Experimental results

composition, source, activation energy of diffusion [eV]
"Na3PO4 (polycrystal, high-temperature rotor phase, for Na)", lab-measured, 0.64
"KCl (Fm-3m, NaCl type, for Cl)", lab-measured, 2.1
"Si (low dopant concentration, for B, 1273 to 1623 K)", lab-measured, 3.5
"Mg (P63/mmc, hcp, interdiffusion, for Al)", lab-measured, 1.6344